formula & method & unit cell \\
\hline
AgI (P63mc, β (wurtzite), 413 K) & experiment & a = 4.6 Å, c = 7.51 Å \\
FeBr3 (hexagonal axes of rhombohedral cell) & experiment & a = 6.42 Å, c = 18.4 Å \\
NiFe0.75Cr1.25O4 (Fd-3m, powder, spinel) & experiment & a = 8.31 Å \\
FeP2 (loellingite, 298 K) & experiment & b = 5.66 Å \\
Ti2S3 (40-layer polytype) & experiment & a = 3.42 Å \\
PmOBr (P4/nmm, PbFCl type) & experiment & a = 3.98 Å, c = 7.56 Å \\
Ga3PO7 (R3m, 293 K) & experiment & a = 7.9 Å, c = 6.76 Å \\
K5Y(MoO4)4 (α (trigonal, palmierite-related), true supercell) & experiment & a = 10.45 Å, c = 41.04 Å \\
KNiAsO4 (R-3) & experiment & a = 4.97 Å, c = 28.53 Å \\
SnO2 (P42/mnm, film, rutile, sol-gel film on FTO glass, annealed at 500 C) & experiment & a = 4.77 Å \\
CaZn2(PO4)2(H2O)2 (scholzite) & experiment & a = 17.15 Å, b = 22.24 Å, c = 6.67 Å \\
ZnAl2O4 (Fd-3m, powder, spinel) & experiment & a = 8.09 Å \\